Values from experiment

According to lab measurements, Fe2(SO4)3(H2O)9 (at 589 nm, coquimbite, in the basal plane) has a refractive index of 1.5519.